Values from experiment

In the laboratory, BeO (P63mc, wurtzite, isothermal, Hill average of single-crystal elastic constants, 298 K) shows a bulk modulus of 223 GPa.

According to lab measurements, Si (4-coordinate) has a bulk modulus of 98 GPa.

In the laboratory, LiH (polycrystal, 7Li isotope, Voigt average of single-crystal constants, 298 K) shows a bulk modulus of 32 GPa.

In the laboratory, Mg3Al2Si3O12 (pyrope, adiabatic, Voigt-Reuss-Hill average, 298 K) shows a bulk modulus of 177 GPa.